Researchers measured Pd3Sn (297 K) and found that its unit cell is a = 3.97 Å.

When ZnAl2Se4 (Fd-3m, spinel, high-pressure phase, made at 4.5 GPa and 400 C) is measured, the unit cell is a = 10.61 Å.

Researchers measured TiBr4 (cubic) and found that its unit cell is a = 11.27 Å.

Researchers measured Pb2B2S5 (tetragonal) and found that its unit cell is c = 15.51 Å.